{"formula": "Ir (fcc)", "source": "experimental", "Young's modulus [GPa]": 526}
{"formula": "Pd (fcc)", "source": "experimental", "Young's modulus [GPa]": 107.8}
{"formula": "SiC", "source": "experimental", "Young's modulus [GPa]": 390}
{"formula": "Be (hexagonal)", "source": "experimental", "Young's modulus [GPa]": 293}
{"formula": "Ti (commercial purity, 298 K)", "source": "experimental", "Young's modulus [GPa]": 107}
{"formula": "Al2O3 (rhombohedral, 293 K)", "source": "experimental", "Young's modulus [GPa]": 378}
{"formula": "Sb", "source": "experimental", "Young's modulus [GPa]": 77.759}
{"formula": "Pt (polycrystal, 99.8% purity, annealed, 293 K)", "source": "experimental", "Young's modulus [GPa]": 172}
{"formula": "BN (ceramic, α, hot-pressed, parallel to pressing direction, 973 K)", "source": "experimental", "Young's modulus [GPa]": 10.59}
{"formula": "Cu (annealed ETP copper C11000)", "source": "experimental", "Young's modulus [GPa]": 117}
{"formula": "Ta (polycrystal, technically pure, vacuum-arc melted, 1470 K)", "source": "experimental", "Young's modulus [GPa]": 156}
{"formula": "SiO2 (amorphous, single-mode optical fibre)", "source": "experimental", "Young's modulus [GPa]": 70}
{"formula": "Au (fcc)", "source": "experimental", "Young's modulus [GPa]": 77.9}
{"formula": "Ca (fcc)", "source": "experimental", "Young's modulus [GPa]": 23.4}
{"formula": "Ti (hcp)", "source": "experimental", "Young's modulus [GPa]": 115}
{"formula": "ZrO2 (ceramic, engineering ceramic)", "source": "experimental", "Young's modulus [GPa]": 240}
{"formula": "SiC (ceramic, β, boron-doped sintered, secant modulus, not corrected for porosity, 1773 K)", "source": "experimental", "Young's modulus [GPa]": 402}
{"formula": "SiO2 (amorphous, 293 K)", "source": "experimental", "Young's modulus [GPa]": 73.1}
{"formula": "MgAl2O4 ((100) face, spinel)", "source": "experimental", "Young's modulus [GPa]": 286.2}
{"formula": "Fe (bcc)", "source": "experimental", "Young's modulus [GPa]": 215}
{"formula": "BaTiO3", "source": "experimental", "Young's modulus [GPa]": 82}
{"formula": "YBa2Cu3O7 (film)", "source": "experimental", "Young's modulus [GPa]": 123}
{"formula": "SiC (ceramic, sintered with Al2O3 additive, commercial beta-SiC powder, 1273 K)", "source": "experimental", "Young's modulus [GPa]": 385}
{"formula": "SiC (F-43m, film, 3C, polished, 298 K)", "source": "experimental", "Young's modulus [GPa]": 395}